The band gap in Cu₃YSe₃ amounts to approximately 0.88 eV.

What is the band gap of Cu₆Sn₅? It has none, as it is a metal.